Values from experiment

Experiments find that UAl3 (Pm-3m, L1_2) has a unit cell of a = 4.262 Å. Experiments find that Nb3Ir (Pm-3n, A15) has a unit cell of a = 5.14 Å. Experiment gives Zr0.87Y0.13O1.94 (P42/nmc, tetragonal, along c, 298 K) a unit cell of c = 5.14 Å. Experiment gives CeB6 (Pm-3m, CaB6 type) a unit cell of a = 4.138 Å. Experiment gives GeSb2Te4 (Fm-3m, metastable cubic, NaCl type) a unit cell of a = 6.026 Å. Experiment gives Li3CrF6 (α, cryolite-related orthorhombic) a unit cell of a = 9.6 Å, b = 8.35 Å, c = 5.02 Å. Experiment gives SnSSe (P-3m1, CdI2 type (C6)) a unit cell of c = 6.047 Å. Experiments find that K3(BO2)3 has a unit cell of a = 12.79 Å, c = 7.33 Å. Experiments find that NbC0.78 (δ (fcc carbide)) has a unit cell of a = 4.452 Å. Experiments find that W (cubic, Z = 2) has a unit cell of a = 3.165 Å. Experiment gives AlSb (F-43m, zincblende, 298 K) a unit cell of a = 6.14 Å. Experiments find that CeSF (P4/nmm, PbClF type) has a unit cell of a = 4.01 Å, c = 6.95 Å.